Values from experiment

Cu ((100) face, fcc) was studied experimentally, and its work function equals 4.8 eV.